composition, source, Schottky barrier for electrons [eV]
"GaAs (1e+16 carriers per cm³, as deposited, Au-capped LaB6 film, with LaB6)", experimental, 0.75
"InP (n-type, with Cu, 300 K)", experimental, 0.44
"Si (n-type Si, with CoSi2)", experimental, 0.67
"Si (n-type, with Pt, 300 K)", experimental, 0.83
"CdS (n-type; average where reported values spread, with Os, 300 K)", experimental, 0.53
"GaAs (n-type, highest reported value, with Cu, 300 K)", experimental, 1.08
"GaAs (sputtered contact, annealed at 350 C, heavily doped n-type, with Mo, 298 K)", experimental, 0.92
"ZnO ((0001) face, Zn-terminated, n-type, with Au)", experimental, 0.43
"ZnO ((000-1) face, O-polar, ideality factor 1.66, with Ir)", experimental, 0.54
"ZnS (vacuum-cleaved surface, with Pt, 298 K)", experimental, 1.84
"CdS (n-type; average where reported values spread, with Ag, 300 K)", experimental, 0.56
"CdP2 (2e+16 carriers per cm³, n-type, metal deposited in vacuum, cleaved surface, with Cu)", experimental, 1.15
"InP ((100) face, in situ cleaned, n-type, with Au)", experimental, 0.65
"Si ((100) face, n-type, with Al)", experimental, 0.81
"SiC (P63mc, 6H, n-type, unannealed contact, with Ti)", experimental, 0.73
"ZnO ((0001) face, Zn face, silver oxide contact, with Ag)", experimental, 1.1